Values from experiment

[measured] YBa2Cu3O7 (polycrystal, average of several reports): superconducting temperature = 89 K
[measured] Tb1.2Mo6S8 (R-3, Chevrel): superconducting temperature = 1.7 K
[measured] (TaNb)79(HfZrTi)14 (film, bcc, sputtered, nominal composition): superconducting temperature = 6.33 K
[measured] YBa2Cu3O7: superconducting temperature = 89 K
[measured] HgBa2CaCu2O6.21 (optimum oxygen doping): superconducting temperature = 126 K
[measured] MoN (Fm-3m, film, NaCl type): superconducting temperature = 12.5 K
[measured] In0.8Tl0.2: superconducting temperature = 3.223 K
[measured] Bi2Sr2CaCu2O8 (Bi2212, sample-specific): superconducting temperature = 84.5 K
[measured] YRuB2 (orthorhombic LuRuB2 type): superconducting temperature = 7.8 K
[measured] ErBa2Cu3O7 (ceramic, layered perovskite): superconducting temperature = 89 K
[measured] YNi2B2C: superconducting temperature = 15.5 K
[measured] UBe13 (L-type variant, approximate value): superconducting temperature = 0.75 K
[measured] POsZr (P-62m, Fe2P type): superconducting temperature = 7.44 K
[measured] HgBa2CaCu2O6 (zero pressure): superconducting temperature = 126.6 K
[measured] NbN (film): superconducting temperature = 13.5 K
[measured] La1.85Ca0.15CuO4 (maximum vs doping, x approx 0.15): superconducting temperature = 24 K
[measured] Hf21Nb25Ti15V15Zr24 (bcc): superconducting temperature = 5.3 K
[measured] Bi2Sr2CaCu2O8 (2212, approximate maximum at optimal doping): superconducting temperature = 90 K
[measured] PbAu2: superconducting temperature = 1.18 K
[measured] PbMo6S8: superconducting temperature = 14.7 K
[measured] TlBa2CaCu2O6.5 (nominal composition): superconducting temperature = 90 K
[measured] Tl2Ca2Ba2Cu3O10 (ceramic, 2223, zero resistivity): superconducting temperature = 114 K
[measured] Ta3Ir (Pm-3n, A15): superconducting temperature = 6.6 K
[measured] Tl1.6Hg0.4Ba2Ca2Cu3O10 (tetragonal, slight oxygen excess): superconducting temperature = 126 K
[measured] YBa2(Cu0.98Ni0.02)3O7 (transition midpoint): superconducting temperature = 82 K
[measured] Ir (mean of repeated cooldowns): superconducting temperature = 0.09922 K
[measured] RuSr1.5Ca0.5PbCu2O8 (Ru-1212 type, tetragonal, zero resistance, nominal composition, calcined at 850 C in oxygen): superconducting temperature = 10 K
[measured] La1.7Dy0.1Sr0.2CuO4 (onset, nominal oxygen content): superconducting temperature = 32 K
[measured] Gd0.8Th0.2FeAsO (P4/nmm, 1111): superconducting temperature = 56.3 K
[measured] Sn0.9Cu0.1 (amorphous): superconducting temperature = 7 K
[measured] Ta10Mo22Cr13Re35Ru20 (P42/mnm, σ): superconducting temperature = 3.98 K
[measured] LaRu4As12 (Im-3, filled skutterudite): superconducting temperature = 10.45 K